Measured properties

- GaAs (F-43m, zincblende, acceptor, for Li): defect level above the valence band (experimental) 0.51 eV
- GaAs (Cr-related centre HL1, hole emission activation energy, for Cr): defect level above the valence band (experimental) 0.89 eV
- GaP (acceptor, Ni3+/Ni2+, Ga site, optical threshold, for Ni): defect level above the valence band (experimental) 0.62 eV
- Ge (acceptor, for Hg): defect level above the valence band (experimental) 0.083 eV
- Ge (donor, positive ion state (A+), for Au): defect level above the valence band (experimental) 0.05 eV
- Si (for Be): defect level above the valence band (experimental) 0.19 eV
- GaAs (acceptor associated with Ga vacancy, for Ga vacancy): defect level above the valence band (experimental) 0.18 eV
- SiC (P63mc, 6H, acceptor, thermal ionisation energy, for Ga): defect level above the valence band (experimental) 0.29 eV
- Ge (single acceptor, -/0, for VO (vacancy-oxygen)): defect level above the valence band (experimental) 0.27 eV
- Ge (acceptor, for Au): defect level above the valence band (experimental) 0.59 eV
- MgO (acceptor, Li on Mg site, [Li]0 to [Li]- + hole, thermal activation energy of relaxation, for Li): defect level above the valence band (experimental) 0.69 eV
- AlN (film, deep acceptor, 2-/1- transition, from donor-acceptor pair peak with assumed donor depth, for Al vacancy-oxygen complex (V_Al-O_N), 300 K): defect level above the valence band (experimental) 1.95 eV
- Si (interstitial Fe at first-neighbour site, for Fe-Ga pair): defect level above the valence band (experimental) 0.23 eV
- CdTe (Fe2+ level, lattice relaxation included in analysis, for Fe): defect level above the valence band (experimental) 0.35 eV
- GaAs (acceptor, assumed isolated Ni on Ga site; reported values scatter up to 0.42, for Ni): defect level above the valence band (experimental) 0.2 eV
- Si (double acceptor, -/2- transition, Si site, for Zn): defect level above the valence band (experimental) 0.58 eV